Q: What unit cell has been measured for YVO4 (300 K)?
A: a = 7.119 Å, c = 6.29 Å.

Task: give the experimental result for Zr (ω (hexagonal), metastable after pressure release).
Answer: unit cell a = 5.036 Å, c = 3.109 Å

Q: What unit cell has been measured for Ce2Mg3Zn3 (cubic)?
A: a = 7.064 Å.

Task: give the experimental result for Ba0.66Sn2.68Ga1.32O8 (hollandite, monoclinic, unique axis c).
Answer: unit cell a = 10.449 Å, b = 10.106 Å, c = 3.135 Å

Task: give the experimental result for La2O2S (hexagonal).
Answer: unit cell c = 6.941 Å

Q: What unit cell has been measured for Ca(Yb0.5Ta0.5)O3 (monoclinic)?
A: a = 4.01 Å, b = 4 Å, c = 4.01 Å.

Task: give the experimental result for CdSO4.
Answer: unit cell a = 8.901 Å, b = 7.346 Å, c = 4.836 Å

Q: What unit cell has been measured for Co0.8Ru0.2 (cF4)?
A: a = 3.592 Å.

Q: What unit cell has been measured for In2Te3 (F-43m, zinc blende)?
A: a = 6.16 Å.

Q: What unit cell has been measured for Co3Sn2 (γ hP6)?
A: a = 4.11 Å.

Q: What unit cell has been measured for ZrSe2 (P-3m1, 1T)?
A: a = 3.77 Å, c = 6.16 Å.

Q: What unit cell has been measured for UV2O8 (orthorhombic)?
A: a = 5.707 Å, b = 11.9 Å, c = 10.47 Å.

Q: What unit cell has been measured for Ca2Mg5Si8O22(OH)2 (tremolite)?
A: a = 9.818 Å, b = 18.047 Å, c = 5.275 Å.

Task: give the experimental result for ThAu2Si2 (I4/mmm, ThCr2Si2 type, annealed at 500 C).
Answer: unit cell a = 4.295 Å, c = 10.347 Å

Q: What unit cell has been measured for O (monoclinic)?
A: a = 5.403 Å, b = 3.429 Å, c = 5.086 Å.

Task: give the experimental result for CuVO3 (R-3m, CuVO3 II, ilmenite-type, 298 K).
Answer: unit cell a = 4.955 Å, c = 14.066 Å

Task: give the experimental result for Cs2PtCl6 (cubic).
Answer: unit cell a = 10.215 Å

Q: What unit cell has been measured for DyCrS3 (orthorhombic)?
A: a = 13.75 Å, b = 16.43 Å, c = 3.94 Å.

Task: give the experimental result for TiO2 (brookite).
Answer: unit cell a = 5.44 Å, b = 9.2 Å, c = 5.14 Å

Task: give the experimental result for TaS3 (monoclinic, first setting, unique axis c along chains).
Answer: unit cell a = 9.515 Å, b = 14.912 Å, c = 3.341 Å

Task: give the experimental result for Zn6Sc (Im-3, cubic 1/1-approximant).
Answer: unit cell a = 13.8 Å

Q: What unit cell has been measured for MgTi2O5 (karrooite)?
A: a = 3.744 Å, b = 9.736 Å, c = 9.987 Å.

Q: What unit cell has been measured for Ti2Cu (I4/mmm, MoSi2 type)?
A: c = 10.784 Å.

Q: What unit cell has been measured for Mn3B(PO4)(OH)6 (seamanite)?
A: b = 15.114 Å.